Ni (99.94% pure, 573 K) was studied experimentally, and its thermal conductivity equals 64 W/(m K).
As measured, HfO2 (ceramic, typical insulator ceramic, specific gravity 9.0, 298 K) is found to have a thermal conductivity of 1.7 W/(m K).